Measured properties

| formula | thermal conductivity [W/(cm K)], measured |
|---|---|
| Zr (purity at least 99.9%, 100 K) | 0.33 |
| Mg (purity at least 99.9%, 5 K) | 6.4 |
| C (Fd-3m, diamond, 298 K) | 15 |
| Hf (hcp, 323 K) | 0.22 |